In the laboratory, Co2N (TiCu3 family, orthorhombic) shows a unit cell of a = 5.68 Å.

In the laboratory, Pd2Si (hexagonal, large cell with 96 formula units) shows a unit cell of a = 13.055 Å, c = 27.49 Å.